Measured properties

V2O5 (indirect allowed transition, ellipsometry) | measured | optical gap 2.0 eV
K6Sb12O18(SbSe3)2 (cetineite, optical absorption threshold, 298 K) | measured | optical gap 2.03 eV
CdS (film, predominantly hexagonal, chemical bath deposited, as grown, Cd-rich with hydroxide, fine-grained, electrolyte photocurrent spectroscopy) | measured | optical gap 2.31 eV
La(OH)SO4 (P21/c, powder, direct-gap Tauc exponent, UV-vis absorption) | measured | optical gap 5.18 eV
Si0.52Ge0.48 (amorphous, film, hydrogenated (a-SiGe:H), Tauc plot) | measured | optical gap 1.38 eV
Al2O3 (absorption edge, vacuum UV spectroscopy) | measured | optical gap 9.1 eV
Fe2O3 (film, maghemite (γ), direct transition) | measured | optical gap 2.3 eV
HfS2 (P-3m1, CdI2 type, indirect, optical absorption) | measured | optical gap 1.96 eV
EuO (Fm-3m, rocksalt, absorption edge, approximate, paramagnetic state, 80 K) | measured | optical gap 1.18 eV
ZnO (film, hexagonal, direct transition, pulsed laser deposited, annealed at 473 K, Tauc plot) | measured | optical gap 3.3 eV
TiO2 (I41/amd, film, anatase, one layer, 66 nm, annealed at 400 C, 30% porosity, Tauc plot) | measured | optical gap 3.87 eV
Yb2O3 (valence band to empty 4f, optical) | measured | optical gap 4.4 eV
ZnSe0.68Te0.32 | measured | optical gap 2.18 eV
LiNbO3 (film, direct transition, polycrystalline film grown in Ar(60%)+O2(40%), optical absorption) | measured | optical gap 4.0 eV
ZnSe | measured | optical gap 2.7 eV
ZnTe (absorption edge) | measured | optical gap 2.15 eV
Bi2O3 | measured | optical gap 2.8 eV
Al2O3 (film, γ, direct-gap plot, sputtered, VUV thin-film absorption) | measured | optical gap 7.2 eV
La4FeSb2S10 | measured | optical gap 1.0 eV
GaAs0.05P0.93N0.02 (film, nominal composition, annealed, on GaP(001), reflection/transmission absorption edge) | measured | optical gap 1.9 eV
CuInSe2 (film, Cu-poor solar cell absorber, 21-23 at.% Cu, EQE edge fit) | measured | optical gap 0.99 eV
CuNi0.66Sb0.30Sn0.033O2 (film, delafossite, direct) | measured | optical gap 3.4 eV
ZnO (film, Ga-doped, conducting, sputtered at 300 °C) | measured | optical gap 3.65 eV
Ga0.6In0.4P (film, continuous film 3-3.5 nm thick on GaP(111), ion-implanted and annealed, light absorption edge extrapolation) | measured | optical gap 1.85 eV